Laboratory data

composition	refractive index (experimental)
Mg(OH)2 (at 589 nm, brucite, single listed value for anisotropic crystal)	1.57
SiO2 (amorphous, film, reactive ion-assisted deposition on heated substrate)	1.46
SiO2 (at 3093.9 nm, quartz, relative to air, in the basal plane, 291 K)	1.497
CsTiOAsO4 (at 660 nm, least principal value, 298 K)	1.8771
NaHSi2O4(OH)2(H2O)2 (Pmna, at 589 nm, kanemite, least principal value)	1.451
Bi (at 350 nm, thin-film databook value)	0.82
SnO2 (film, sputtered)	2
Ca4Be3AlSi9O25(OH)3 (at 589 nm, bavenite, natural, Be-rich Al-poor end, middle principal value)	1.5845
B (R-3m, at 589 nm, beta-rhombohedral, same value given over 450-650 nm, 298 K)	3
CaSnSi3O9(H2O)2 (at 589 nm, stokesite, single value)	1.6125
AgCl (at 589 nm, cerargyrite)	2.07
RbHSO4 (at 589 nm, orthorhombic)	1.473
C0.5H0.5 (amorphous, film, polymerlike a-C:H, soft polymerlike a-C:H, 50 at.% H)	1.65
PbWO4 (at 510 nm, at emission peak)	2.2
Ca3SiO5 (at 589 nm, triclinic, least principal value)	1.718
P4O10 (orthorhombic, form of density 3.05 g/cm3)	1.529